Laboratory data

Task: give the experimental result for LiHS (P42/mmc).
Answer: density 1.38 g/cm³

Q: What density has been measured for Be2SiO4 (phenakite, mean specific gravity of gem material)?
A: 2.96 g/cm³.

Q: What density has been measured for PbFCl (matlockite)?
A: 7.12 g/cm³.

Task: give the experimental result for Ga2Sn2S5 (orthorhombic, calculated from X-ray cell).
Answer: density 4.25 g/cm³

Q: What density has been measured for Ho (P63/mmc, hcp, 298 K)?
A: 8.799 g/cm³.

Task: give the experimental result for Tl (specific gravity, water at 0 C = 1).
Answer: density 11.862 g/cm³

Q: What density has been measured for In(OH)3 (Pn-3m)?
A: 4.41 g/cm³.

Q: What density has been measured for MgSO4(H2O)7 (P212121, epsomite, measured specific gravity)?
A: 1.677 g/cm³.